Laboratory data

NaBr (anion vacancy, for Br) by measurement -> vacancy migration energy 27 kcal/mol
PbCl2 (for Cl) by measurement -> vacancy migration energy 8 kcal/mol
KBr (anion vacancy, for Br) by measurement -> vacancy migration energy 21 kcal/mol
Au (average of experimental values) by measurement -> vacancy migration energy 18 kcal/mol
CsBr (for Cs) by measurement -> vacancy migration energy 13.4 kcal/mol